Values from experiment

composition, source, unit cell
"Li2AuBi (fcc, 16 atoms per cell, sample contained a second phase)", measured, a = 6.65 Å